## Na2CO3(H2O)10 (natron)
Experimental results
unit cell: a = 12.76 Å, b = 9.01 Å, c = 13.47 Å

## SrBi2Ta2O9 (powder)
Experimental results
unit cell: a = 5.522 Å, b = 5.527 Å, c = 25.012 Å

## KAlSiO4 (P63mc, disordered kalsilite-type, P6_3mc)
Experimental results
unit cell: a = 5.153 Å, c = 8.682 Å

## Mo2.065S3 (powder, monoclinic subcell, 300 K)
Experimental results
unit cell: a = 6.092 Å, b = 3.208 Å, c = 8.633 Å